By experiment, one obtains for SmCl3(H2O)6 (monoclinic) a unit cell of a = 9.6 Å, b = 6.61 Å, c = 8 Å.
By experiment, one obtains for Li2SrGeS4 (tetragonal) a unit cell of a = 6.542 Å, c = 7.751 Å.
By experiment, one obtains for Bi2Sr2CaCu2O8 (Bi-2212, orthorhombic) a unit cell of a = 5.41 Å, b = 5.42 Å.
Measurements on Sr3Li4Sb4 yield a unit cell of a = 15.84 Å, b = 4.88 Å, c = 7.5 Å.
By experiment, one obtains for Al3Pd2 (P-3m1, Al3Ni2 type) a unit cell of c = 5.156 Å.
Measurements on CoBr2(H2O)6 (CoCl2·6H2O type, monoclinic) yield a unit cell of a = 11 Å, b = 7.16 Å, c = 6.9 Å.
Measurements on ZnSO4(H2O)4 (boyleite) yield a unit cell of a = 5.95 Å, b = 13.6 Å, c = 7.96 Å.
By experiment, one obtains for Ru7B3 (hexagonal) a unit cell of a = 7.467 Å, c = 4.714 Å.
By experiment, one obtains for S (monoclinic, S8 rings, 376 K) a unit cell of a = 11.04 Å, b = 10.98 Å, c = 10.92 Å.
Measurements on Mn0.989Ti0.011 (I-43m, αMn) yield a unit cell of a = 8.922 Å.
Measurements on FeO (powder, highest Fe content, quenched, 298 K) yield a unit cell of a = 4.309 Å.
Measurements on Zn(NH3)6Ag4Zn4Sn3Se13 (cubic) yield a unit cell of a = 18.968 Å.
Measurements on NaBr (298 K) yield a unit cell of a = 5.96 Å.
By experiment, one obtains for Cs3Tm2Br9 (R-3c, powder, Cs3Tl2Cl9 type) a unit cell of a = 13.551 Å, c = 19.34 Å.
By experiment, one obtains for Ti (hexagonal, 298 K) a unit cell of a = 2.95 Å, c = 4.684 Å.
Measurements on KH2AsO4 (I-42d, tetragonal) yield a unit cell of a = 7.61 Å, c = 7.17 Å.